Values from experiment

## Mg3(PO4)2 (P21/c, at 589 nm, farringtonite, natural mineral, middle principal value)
Measured results
refractive index: 1.5

## (NH4)2Mg(SO4)2(H2O)6 (P21/c, at 589 nm, boussingaultite, artificial crystals, middle principal value)
Measured results
refractive index: 1.5

## As2Se3 (amorphous, at 4000 nm)
Measured results
refractive index: 2.8

## NaNO2 (at 435.8 nm, along a)
Measured results
refractive index: 1.4

## Si3N4 (bulk crystalline, 298 K)
Measured results
refractive index: 2.1

## S (at 589 nm, sulfur (biaxial mineral), greatest principal value)
Measured results
refractive index: 2.2

## K2La(NO3)5(H2O)2 (at 365 nm, greatest principal value)
Measured results
refractive index: 1.6

## Ba0.5Sr0.5TiO3 (Pm-3m, film, at 850 nm, cubic perovskite, average over 800-900 nm, polycrystalline PLD film on quartz, 298 K)
Measured results
refractive index: 2.2

## ZrO2 (at 589 nm, baddeleyite, natural mineral, 95.2 wt% ZrO2, least principal value)
Measured results
refractive index: 2.1

## CaF2 (ceramic, at 3000 nm, hot-pressed)
Measured results
refractive index: 1.4

## CaCO3 (at 1000 nm, hexagonal, along c)
Measured results
refractive index: 1.5

## RbMnCl3 (P63/mmc, at 579.1 nm, hexagonal, in the basal plane)
Measured results
refractive index: 1.7

## ZnSe (at 589 nm, 293 K)
Measured results
refractive index: 2.6

## GaP (at 633 nm)
Measured results
refractive index: 3.3

## CdTe (film, typical average for coatings)
Measured results
refractive index: 2.7

## SiO2 (at 589 nm, melanophlogite, natural crystal, after heating to break down organic matter)
Measured results
refractive index: 1.4

## K2Ca(VO3)4(H2O)7 (at 589 nm, orthorhombic, least principal value)
Measured results
refractive index: 1.7

## InAs (at 282 nm, 300 K)
Measured results
refractive index: 3.8

## ZnO (P63mc, wurtzite, one of two principal indices, 300 K)
Measured results
refractive index: 2

## CaMgSi2O6 (at 589 nm, diopside, violet-blue variety violane, least principal value)
Measured results
refractive index: 1.7

## LaF3 (at 589 nm, along c)
Measured results
refractive index: 1.6

## Hg2Cl2 (at 589 nm, tetragonal, lower of two listed values)
Measured results
refractive index: 2

## GaAs (at 630 nm)
Measured results
refractive index: 3.9

## BaAl2Si2O8 (at 589 nm, celsian (monoclinic, ordered), greatest principal value)
Measured results
refractive index: 1.6

## Na3AlF6 (film, usable 200-10000 nm)
Measured results
refractive index: 1.4

## Na1.6Li0.3Al10.7O17 (R-3m, film, β''-Al2O3 type, single-crystal film, in the basal plane)
Measured results
refractive index: 1.7

## ZnO (film, at 571 nm, c-axis textured sol-gel film, 298 K)
Measured results
refractive index: 2

## Ca3Fe2(SiO4)3 (Ia-3d, at 589 nm, garnet, natural demantoid with Cr)
Measured results
refractive index: 1.9

## CdF2 (at 589 nm)
Measured results
refractive index: 1.6

## CdSe (at 1060 nm, hexagonal (6mm), along c, 293 K)
Measured results
refractive index: 2.6

## Na4SnBe2(Si3O9)2(H2O)2 (C2/c, at 589 nm, sorensenite, least principal value)
Measured results
refractive index: 1.6

## K6Te(MoO4)6(H2O)8 (at 589 nm, least principal value)
Measured results
refractive index: 1.7